Experimental results

- Mo0.38Re0.62 (film, σ): superconducting temperature (experimental) 15 K